[measured] Lu2Fe17 (P63/mmc, Th2Ni17 type, 4.2 K): saturation magnetisation = 1.6 T
[measured] Ni (Fm-3m, film, fcc): saturation magnetisation = 0.503 T
[measured] Fe67Co18B14Si1 (amorphous, metallic glass, saturation induction): saturation magnetisation = 1.8 T
[measured] Fe (Im-3m, bcc): saturation magnetisation = 2.199 T
[measured] Fe0.942Si0.058 (97Fe-3Si by weight, textured sheet): saturation magnetisation = 2.01 T
[measured] BaZnFe17O27 (W-type hexaferrite, 300 K): saturation magnetisation = 0.48 T
[measured] Y1.8Bi0.63Lu0.56Fe4.06Al0.83O12 (film, garnet): saturation magnetisation = 0.05 T
[measured] Fe (Im-3m, bcc, 298 K): saturation magnetisation = 2.136 T
[measured] Bi0.2Ca2.8Fe3.35V1.4Sc0.25O12 (garnet, 293 K): saturation magnetisation = 0.023 T
[measured] SrFe12O19 (hexagonal ferrite, 298 K): saturation magnetisation = 0.48 T
[measured] BaCoFe17O27 (W-type hexaferrite, 300 K): saturation magnetisation = 0.45 T
[measured] NdFeO3 (orthorhombic distorted perovskite, weak ferromagnetism of canted antiferromagnet, along c): saturation magnetisation = 0.00619 T
[measured] Y3Fe5O12 (garnet, 295 K): saturation magnetisation = 0.1812 T
[measured] Ni80Fe20: saturation magnetisation = 1.06 T
[measured] Y3AlFe4O12 (Ia-3d, garnet): saturation magnetisation = 0.04 T
[measured] Y2Fe17 (P63/mmc, Th2Ni17 type, 4.2 K): saturation magnetisation = 1.59 T